Measured properties

According to lab measurements, BaCl2 (at 589 nm, greatest principal value) has a refractive index of 1.742.